Values from experiment

Measurements on NaF yield a Debye temperature of 492 K.
By experiment, one obtains for Y (fitted from about one third of Debye temperature up to it, resistivity) a Debye temperature of 215 K.